Values from experiment

compound	core-level binding energy (lab-measured) [eV]
TaBr5 (4d5/2, for Ta)	231.4